Experimental results

CuIn0.95Ga0.05Se2 (film, solar-cell absorber, average in depletion region, external quantum efficiency) | experimental | optical gap 1.0 eV
Cu2O (film, indirect-transition plot, thin anodic passive film, photocurrent spectroscopy) | experimental | optical gap 2.3 eV
CuGaTe2 (300 K) | experimental | optical gap 1.2 eV
Si0.82H0.18 (amorphous, film, a-Si:H, 18% H by SIMS, sputtered, optical transmission) | experimental | optical gap 1.8 eV
B0.91H0.09 (9 at% H, ellipsometry, 300 K) | experimental | optical gap 1.1 eV
CdTe | experimental | optical gap 1.6 eV
CdTe (film, cubic, CdCl2 treated (CCT), 20 ppm I in bath, optical absorption, 298 K) | experimental | optical gap 1.5 eV
Ca0.333Na0.667V2O4 (polycrystal, insulating state below metal-insulator transition, optical conductivity, 8 K) | experimental | optical gap 0.1 eV
TiO2 (film, ultrathin ALD film, about 7 nm, optical absorption) | experimental | optical gap 3.1 eV
LaFe0.5Mo0.5O3 (Pnma, ceramic, orthorhombic perovskite, Pbnm, direct allowed transition, diffuse reflectance, 298 K) | experimental | optical gap 2.0 eV
CdO (polycrystal, indirect, degenerate n-type, annealed at 900 C, Burstein shifted, photocurrent spectroscopy) | experimental | optical gap 1.1 eV
ZnS (film, SILAR film, annealed at 400 C, 6.3 nm crystallites) | experimental | optical gap 3.5 eV
CdS (film, buffer layer in solar cell, from quantum efficiency edge, quantum efficiency) | experimental | optical gap 2.4 eV
CdSe (P63mc, wurtzite, direct, 300 K) | experimental | optical gap 1.7 eV
ZnO (P63mc, wurtzite, direct, 298 K) | experimental | optical gap 3.2 eV
V2O5 (absorption edge, E parallel to a, along a) | experimental | optical gap 2.1 eV
SnS2 (film, n-type, sulphurised Sn film, highest sulphurisation temperature) | experimental | optical gap 2.5 eV
MoSe2 (monolayer, from photoluminescence, excitonic, photoluminescence) | experimental | optical gap 1.6 eV
LiF (transparency cut-off energy, approximate) | experimental | optical gap 11.8 eV
C0.73H0.27 (amorphous, film, hard a-C:H, hard diamondlike a-C:H, 27 at.% H) | experimental | optical gap 1.1 eV
Fe2O3 (α) | experimental | optical gap 2.0 eV
NiO (powder, undoped, direct allowed extrapolation, diffuse reflectance) | experimental | optical gap 3.3 eV
ZnO (P63mc, film, wurtzite, direct, doped 0.4 at.% Er, sputtered at 500 C, optical absorption) | experimental | optical gap 3.3 eV
InN (film, direct, a-plane film grown at 470 C, n-type, Burstein-Moss shifted, optical absorption) | experimental | optical gap 0.8 eV
PbTe (n-type, Sb-doped, about 4E19 cm-3 electrons, infrared absorption, 298 K) | experimental | optical gap 0.3 eV
ZnFe2O4 | experimental | optical gap 1.9 eV
SnO2 (P42/mnm, film, rutile, direct allowed, undoped sol-gel film, Tauc plot) | experimental | optical gap 3.6 eV
LiNbO3 (film, direct transitions, as-grown sputtered film, optical absorption) | experimental | optical gap 4.2 eV
AgIn(MoO4)2 (powder, hydrothermal nanosheets, UV-vis diffuse reflectance) | experimental | optical gap 2.2 eV
LiNbO3 (R3c, 298 K) | experimental | optical gap 3.7 eV
Si (amorphous, film, reported values vary widely with film preparation) | experimental | optical gap 1.8 eV
SiC (6H, excitation (exciton) gap, 4.2 K) | experimental | optical gap 3.0 eV